Experimental results

Task: give the experimental result for Ca3(PO4)2 (R-3m, γ (tuite structure), synthetic).
Answer: unit cell a = 5.249 Å, c = 18.674 Å

Q: What unit cell has been measured for ZnIn2S4 (polytype II_a)?
A: c = 24.68 Å.

Task: give the experimental result for Cr17Co13 (sigma, tetragonal).
Answer: unit cell a = 8.81 Å, c = 4.56 Å

Task: give the experimental result for K0.20MoO2 (polycrystal, monoclinic MoO2 type, nominal K content, oxygen-deficient (delta unspecified)).
Answer: unit cell a = 5.604 Å, b = 4.856 Å, c = 5.623 Å

Task: give the experimental result for TmSb (Fm-3m, NaCl type).
Answer: unit cell a = 6.083 Å

Q: What unit cell has been measured for TmB66 (Fm-3c, YB66 type, boron-rich sample)?
A: a = 23.433 Å.

Q: What unit cell has been measured for Al2Si2O5(OH)4 (dickite)?
A: a = 5.15 Å, b = 8.96 Å, c = 14.45 Å.

Q: What unit cell has been measured for MnCr2S4 (cubic)?
A: a = 10.055 Å.

Task: give the experimental result for Pd0.754Au0.126Ag0.120 (homogenized at 1173 K, annealed at 873 K, 298 K).
Answer: unit cell a = 3.936 Å

Q: What unit cell has been measured for NaU2(PO4)3 (monoclinic)?
A: a = 17.23 Å, b = 6.7 Å, c = 8.03 Å.

Q: What unit cell has been measured for CuCe3GeS7 (hexagonal)?
A: c = 5.8 Å.

Q: What unit cell has been measured for ZnTa2O6?
A: a = 4.702 Å, b = 17.094 Å, c = 5.07 Å.

Q: What unit cell has been measured for Cr2MgO4 (spinel)?
A: a = 8.322 Å.

Task: give the experimental result for La2O3 (hexagonal).
Answer: unit cell a = 3.938 Å, c = 6.142 Å

Task: give the experimental result for NiO (Li-doped, 0.86% Ni3+).
Answer: unit cell a = 4.175 Å

Task: give the experimental result for Li3As (P63/mmc, Na3As type).
Answer: unit cell a = 4.39 Å, c = 7.81 Å